Experimental results

According to lab measurements, ZnS (F-43m, zincblende) has a bulk modulus of 76.6 GPa. According to lab measurements, MgSiO3 (orthorhombic perovskite, isothermal, K' = 4 assumed, 298 K) has a bulk modulus of 247 GPa. In the laboratory, Pb (approximate value) shows a bulk modulus of 44 GPa. In the laboratory, Ho shows a bulk modulus of 40 GPa. In the laboratory, HgTe (4-coordinated) shows a bulk modulus of 42.3 GPa. In the laboratory, KBr (cubic, from single-crystal elastic constants, 295 K) shows a bulk modulus of 15.5 GPa. In the laboratory, Ti (ω) shows a bulk modulus of 138 GPa. According to lab measurements, Be (298 K) has a bulk modulus of 120 GPa. According to lab measurements, KBr (cubic) has a bulk modulus of 15.02 GPa. According to lab measurements, Sb has a bulk modulus of 39.8 GPa. According to lab measurements, TbB6 (200 K) has a bulk modulus of 205 GPa. In the laboratory, YFe4P12 (Im-3, filled skutterudite) shows a bulk modulus of 144 GPa. In the laboratory, SiO2 (amorphous, fused silica, approximate value) shows a bulk modulus of 37 GPa. In the laboratory, Pb0.939Tl0.061 (from single-crystal elastic constants, 296 K) shows a bulk modulus of 43.9 GPa. In the laboratory, B (β, fit to 31 GPa) shows a bulk modulus of 201 GPa. According to lab measurements, FeTiO3 (R-3, ilmenite, K' fixed at 4) has a bulk modulus of 177 GPa. In the laboratory, CsI (Pm-3m, CsCl type, mean cation polyhedral modulus, equals crystal's by symmetry) shows a bulk modulus of 12.9 GPa. In the laboratory, W (polycrystal, 293 K) shows a bulk modulus of 313 GPa. According to lab measurements, C (polycrystal, cubic, isotropic average from single-crystal data, 293 K) has a bulk modulus of 416 GPa. In the laboratory, PbI2 (P-3m1, CdI2 type, isothermal, Hill average from single-crystal constants, 298 K) shows a bulk modulus of 14.71 GPa. According to lab measurements, MgSiO3 (perovskite, isothermal, K' = 4 assumed, hydrostatic to 8 GPa, 298 K) has a bulk modulus of 258 GPa. According to lab measurements, RbF (Fm-3m, rocksalt, isothermal, from compiled compressibilities, 298 K) has a bulk modulus of 26.3 GPa. In the laboratory, Al (approximate value) shows a bulk modulus of 77 GPa. In the laboratory, Pb (Fm-3m, polycrystal, fcc) shows a bulk modulus of 44.7 GPa.